Measured properties

| compound | melting point [°C], experimental |
|---|---|
| W2C (β) | 2780 |
| Ir | 2450 |
| KGa(PO3)4 | 710 |
| Mo (cubic) | 2620 |
| BaBr2 (melts with decomposition) | 857 |
| AsH3 | -116 |
| ICl | 28 |
| Ca(NO3)2(H2O)4 (α, congruent melting of the hydrate) | 43 |
| MnCl2 | 650 |
| AuSn (P63/mmc, NiAs type) | 418 |
| CaAl2O4 | 1610 |
| Gd2O3 | 2340 |
| Ag3AsO3 (melt decomposes) | 150 |
| Al3Fe (incongruent, peritectic) | 1160 |
| TlMnF3 | 820 |
| Na2SO4 (metathenardite) | 884 |
| Ra | 707 |
| SiO2 (Ibam, fibrous orthorhombic) | 1420 |
| NbCl5 | 211 |
| Pm | 1030 |
| In(ClO4)3(H2O)8 (approximate) | 80 |
| Fe0.6Sb0.4 (P63/mmc, NiAs type, congruent, liquidus maximum, composition approximate) | 1010 |
| PmI3 | 695 |
| LaAlO3 (perovskite) | 2110 |